Laboratory data

- ZnGe(As0.9P0.1)2 (film, chalcopyrite, epitaxial, lattice matched to GaAs): band gap (experimental) 1.2 eV
- CdTe (bulk, 10 K): band gap (experimental) 1.6 eV
- Si: band gap (experimental) 1.1 eV
- Hg0.774Cd0.226Te (infrared absorption, 300 K): band gap (experimental) 0.2 eV
- ZnSe (298 K): band gap (experimental) 2.6 eV
- Si (approximate, thermal excitation energy): band gap (experimental) 1.2 eV
- HfO2 (film, 3-5 nm film annealed in O2 at 500 C, O 1s energy loss XPS, 298 K): band gap (experimental) 6.1 eV
- KPbBi3Se6 (hexagonal, n-type): band gap (experimental) 0.3 eV
- GaSe (indirect, bulk): band gap (experimental) 2.1 eV
- In2Se3 (298 K): band gap (experimental) 1.2 eV
- SiC (P63mc, 6H, excitonic gap, exciton binding energy not added, 2 K): band gap (experimental) 3.0 eV
- TiO2 (I41/amd, anatase): band gap (experimental) 3.2 eV